Measured properties

As measured, Rb (Im-3m, bcc) is found to have a resistivity of 11 μΩ cm.
As measured, W (Im-3m, bcc) is found to have a resistivity of 4.9 μΩ cm.
As measured, Cs (80 K) is found to have a resistivity of 4.16 μΩ cm.
Sn (β, 373 K) was studied experimentally, and its resistivity equals 15.5 μΩ cm.
Po (ideal, residual resistivity subtracted, 295 K) was studied experimentally, and its resistivity equals 46 μΩ cm.
As measured, Li (298 K) is found to have a resistivity of 9.32 μΩ cm.
As measured, Fe (pure, 195 K) is found to have a resistivity of 4.9 μΩ cm.
As measured, Os (polycrystal, 100 K) is found to have a resistivity of 1.95 μΩ cm.